Reported measurements

Experiments find that Ta2AlC (MAX 211) has a bulk modulus of 251 GPa. Experiment gives Ag (fcc, derived from measured single-crystal elastic constants, 298 K) a bulk modulus of 100 GPa. Experiments find that W has a bulk modulus of 330 GPa. Experiments find that Fe2SiO4 (Pnma, olivine) has a bulk modulus of 124 GPa. Experiments find that Co (hexagonal, adiabatic, from single-crystal elastic constants, Voigt average, 298 K) has a bulk modulus of 190 GPa. Experiments find that LiIn (β-brass type, high-pressure phase, zero-pressure value from compression data) has a bulk modulus of 46 GPa. Experiment gives Ru (hexagonal) a bulk modulus of 321 GPa. Experiment gives BC2N (cubic, diamond-like) a bulk modulus of 282 GPa.